Measured properties

Measurements on B (enthalpy of atomisation at 298 K, 298 K) yield a cohesive energy of 561 kJ/mol.
Measurements on Cs (sublimation enthalpy) yield a cohesive energy of 79 kJ/mol.
By experiment, one obtains for Na (extrapolated to the melting point) a cohesive energy of 101 kJ/mol.
Measurements on Mg (P63/mmc, hcp, standard enthalpy of atomization, 298 K) yield a cohesive energy of 146 kJ/mol.